Laboratory data

Researchers measured Y (standard enthalpy of atomisation at 298 K, 298 K) and found that its cohesive energy is 423 kJ/mol.